Laboratory data

CuFeS2 (I-42d, chalcopyrite) by measurement -> density 4.088 g/cm³
Ge (grey-white form) by measurement -> density 5.3 g/cm³
Ba3Mn6Se(GeSe4)4(H2O)19 (triclinic, from X-ray cell, 203 K) by measurement -> density 3.412 g/cm³
CuFe(SO4)2(OH)(H2O)4 (P21/m, guildite, from X-ray cell) by measurement -> density 2.717 g/cm³
Mg3Si2O5(OH)4 (orthochrysotile 2Orcl, calculated from X-ray cell) by measurement -> density 2.62 g/cm³
Na2Fe(SO4)2(OH)(H2O)3 (sideronatrite, measured specific gravity) by measurement -> density 2.28 g/cm³
OsO2 (tetragonal, 298 K) by measurement -> density 11.4 g/cm³
InSb (F-43m, zincblende, 300 K) by measurement -> density 5.8 g/cm³
Os (at STP) by measurement -> density 22.59 g/cm³
ErI3 (hexagonal, 298 K) by measurement -> density 5.5 g/cm³
Li3AlP2 (orthorhombic) by measurement -> density 1.9 g/cm³
Li2CdSiS4 (orthorhombic) by measurement -> density 2.88 g/cm³
Sm3Co0.5SnS7 (hexagonal, calculated from X-ray cell) by measurement -> density 5.346 g/cm³
Np (printed as specific gravity) by measurement -> density 20.25 g/cm³
CsGaGeSe4 (orthorhombic, calculated from X-ray cell) by measurement -> density 4.652 g/cm³
Sr8Ga16Si30 (Pm-3n, type-I clathrate) by measurement -> density 3.86 g/cm³